Cs2HgSn3S8 has a 2.72 eV band gap.

Plutonium monosulfide (PuS) ($E_g$ = 0.24 eV) is a narrow-gap material.